Laboratory data

formula & method & core-level binding energy [eV] \\
\hline
K2PtCl6 (4f7/2, for Pt) & experiment & 76.8 \\
Os (4d3/2, for Os) & experiment & 293.1 \\
AlF1.7(OH)1.3(H2O)1 (powder, pyrochlore, Al 2s, charge reference C 1s 285 eV, for Al) & experiment & 120.7 \\
Ni (2p3/2, metal under passive film, for Ni) & experiment & 852.8 \\
Tm2O3 (4p1/2, for Tm) & experiment & 386 \\
CrP (2p, for P) & experiment & 128.8 \\
MnSe2 (powder, Se 3d3/2, for Se) & experiment & 55.31 \\
Mn2O3 (2p1/2, for Mn) & experiment & 652.9 \\
LiNi0.4Mn0.4Co0.2O2 (R-3m, powder, alpha-NaFeO2 type, 2p1/2, referenced to C 1s at 284.8 eV, for Mn) & experiment & 654.1 \\
Y (3p1/2, for Y) & experiment & 310.6 \\
In (3p1/2, for In) & experiment & 703.1 \\
CsI (4p1/2, for Cs) & experiment & 171.6 \\
Cu1.75S (film, orthorhombic anilite, 2p1/2, for S) & experiment & 163 \\
WS2 (powder, W 4f7/2, C 1s at 284.6 eV, for W) & experiment & 32.4 \\
BaO (film, 3d5/2, approximate, trace carbon impurity, for Ba) & experiment & 779.6 \\
Ca (2s, for Ca) & experiment & 438.4 \\